Rb2Mg(SO4)2(H2O)6 (monoclinic, middle principal value) by measurement -> refractive index 1.469
Ca(UO2)2(AsO4)2(H2O)8 (at 589 nm, uranospinite, in the basal plane) by measurement -> refractive index 1.586
PbS (mean over infrared transmission region) by measurement -> refractive index 4.2
Ge (at 2100 nm) by measurement -> refractive index 4.2
NaCa3(UO2)(CO3)3(SO4)F(H2O)10 (at 589 nm, schröckingerite, middle principal value) by measurement -> refractive index 1.537
TiO2 (I41/amd, powder, anatase, average index, filler grade) by measurement -> refractive index 2.55
BaTiO3 (Pm-3m, cubic, paraelectric phase at the Curie point) by measurement -> refractive index 2.42
Ge (Fd-3m, at 2058.1 nm, diamond, 300 K) by measurement -> refractive index 4.1016
KFCa4Si8O20(H2O)8 (at 589 nm, apophyllite, least principal value) by measurement -> refractive index 1.535
Na2(UO2)2(AsO4)2(H2O)8 (at 589 nm, along c) by measurement -> refractive index 1.586
Na2TiF6 (at 589 nm, least principal value) by measurement -> refractive index 1.412
Cu(UO2)(OH)4 (P-1, at 589 nm, vandenbrandeite, middle principal value) by measurement -> refractive index 1.792
NaNO2 (Imm2, at 589 nm, orthorhombic, greatest principal value) by measurement -> refractive index 1.648
CdS (at 589 nm, hexagonal, in the basal plane, 298 K) by measurement -> refractive index 2.506
NH4Ce(SO4)2 (at 589 nm, prepared at 150 C in concentrated H2SO4, greatest principal value) by measurement -> refractive index 1.639
BaLiF3 (at 193 nm) by measurement -> refractive index 1.64